Reported measurements

| compound | static permittivity, experimental |
|---|---|
| RbH2AsO4 (constant strain (clamped), in the basal plane) | 39 |
| Pb1.05Ti0.05Nb1.95O6 (ceramic, orthorhombic, 91.2% dense, 298 K) | 165 |
| SrF2 (at 500 Hz-100 GHz, 300 K) | 6.5 |
| BaTiO3 (ceramic, poled, free (constant stress), along poling axis, along c, 298 K) | 1700 |
| MgAl2O4 (Fd-3m, ceramic, spinel, microwave frequency) | 8.8 |
| Ca0.71Nd0.29Ti0.71Al0.29O3 (ceramic, microwave frequency) | 45.1 |
| NaCl (at about 10 MHz, constant stress, 293 K) | 5.895 |
| S (orthorhombic, at 400 MHz, along b) | 3.85 |
| Al2O3 (ceramic, >99% pure, unirradiated) | 10 |
| SiO2 (amorphous, film, approximate, rounded value) | 4 |
| ZrTiO4 (ceramic, quenched (high) form) | 45.8 |
| SiO2 (amorphous, film, CVD film) | 4.2 |